{"formula": "FeAsS (monoclinic)", "source": "experimental", "unit cell": "a = 9.51 Å, b = 5.65 Å, c = 6.42 Å"}